According to lab measurements, Au (isothermal, from equation-of-state fit, 300 K) has a pressure derivative of the bulk modulus of 5.77. In the laboratory, BaCrO4 shows a pressure derivative of the bulk modulus of 6.8.